Experimental results

[lab-measured] Be(OH)2 (P212121, behoite, β, 298 K): density = 1924 kg/m³
[lab-measured] Al2O3 (hexagonal): density = 3980 kg/m³
[lab-measured] InP (cubic -43m): density = 4787 kg/m³
[lab-measured] Sn (α (grey)): density = 5770 kg/m³
[lab-measured] (ZrO2)0.9(Y2O3)0.1 (cubic): density = 5950 kg/m³
[lab-measured] Al2O3 (amorphous): density = 3050 kg/m³
[lab-measured] Nb (polycrystal, bcc, 99.97 wt%, recrystallized): density = 8570 kg/m³
[lab-measured] Cr(NO3)3(H2O)9: density = 1807 kg/m³
[lab-measured] Mg (commercially pure): density = 1740 kg/m³
[lab-measured] Si3N4 (amorphous, film, PECVD film, 250 nm thick): density = 2600 kg/m³
[lab-measured] TlNO3 (294 K): density = 5556 kg/m³
[lab-measured] Na2SO4(H2O)10 (293 K): density = 1490 kg/m³
[lab-measured] K4P2O7(H2O)3 (orthorhombic, 298 K): density = 2330 kg/m³
[lab-measured] Al (273 K): density = 2719 kg/m³
[lab-measured] O2 (C2/m, α): density = 1538 kg/m³
[lab-measured] B4C (ceramic, hot-pressed): density = 2500 kg/m³
[lab-measured] MoC: density = 9159 kg/m³
[lab-measured] Cu2O: density = 6008 kg/m³
[lab-measured] Eu (polycrystal, 600 K): density = 5127 kg/m³
[lab-measured] Sr (Fm-3m, ccp): density = 2620 kg/m³
[lab-measured] Ta (1000 K): density = 16200 kg/m³
[lab-measured] NbSe2: density = 6480 kg/m³
[lab-measured] Fe (solid at melting point, 1809 K): density = 7270 kg/m³
[lab-measured] C (amorphous, film, a-C, dc sputtered with simultaneous Ar ion bombardment): density = 2200 kg/m³
[lab-measured] UO2 (2000 K): density = 10330 kg/m³
[lab-measured] CdV2O4 (Fd-3m): density = 5500 kg/m³
[lab-measured] RbCl (cubic): density = 2800 kg/m³
[lab-measured] MgO(Al2O3)2.61 (Fd-3m, spinel): density = 3619 kg/m³
[lab-measured] P (red, 293 K): density = 2200 kg/m³
[lab-measured] Pu (α-Pu, 298 K): density = 19840 kg/m³
[lab-measured] Tm (polycrystal, 600 K): density = 9210 kg/m³
[lab-measured] InSb (zincblende, 298 K): density = 5780 kg/m³